Al₄SiO₈
Band gap: 7.7 eV

lanthanum titanium trioxide
Band gap: 0.2 eV

Si₆O₃H₆
Band gap: 2.6 eV

thoria (ThO₂)
Band gap: 5.75 eV